Values from experiment

composition	formation enthalpy (measured) [kcal/mol]
KH (298 K)	-14
PuAl3 (298 K)	-35
CsO2 (298 K)	-76
SbI3 (298 K)	-24